Laboratory data

Al2O3 (298 K) | lab-measured | heat capacity 18.9 cal/(mol K)
CsCN (298 K) | lab-measured | heat capacity 15.7 cal/(mol K)
KBr (298 K) | lab-measured | heat capacity 12.82 cal/(mol K)
Gd (P63/mmc, hcp, 293 K) | lab-measured | heat capacity 8.72 cal/(mol K)
LaN (293 K) | lab-measured | heat capacity 11 cal/(mol K)
TlF (298 K) | lab-measured | heat capacity 13.09 cal/(mol K)
Fe2O3 (mean value over a temperature interval, 297 K) | lab-measured | heat capacity 25.53 cal/(mol K)
Nd (273 K) | lab-measured | heat capacity 6.51 cal/(mol K)
Bi (constant pressure, 293 K) | lab-measured | heat capacity 6.3 cal/(mol K)
CaSO3(H2O)2 (298 K) | lab-measured | heat capacity 42.7 cal/(mol K)
SeO2 (298 K) | lab-measured | heat capacity 13.937 cal/(mol K)
MgCl2(H2O)6 (298 K) | lab-measured | heat capacity 75.46 cal/(mol K)